Researchers measured SiO2 (amorphous, film, for H2) and found that its activation energy of diffusion is 0.45 eV.

When Si (neutral vacancy component, for Ga) is measured, the activation energy of diffusion is 3.4 eV.